By experiment, one obtains for InSb (298 K) a zone-centre TO phonon of 5.21 THz.

By experiment, one obtains for RbBr (Fm-3m, NaCl type) a zone-centre TO phonon of 2.64 THz.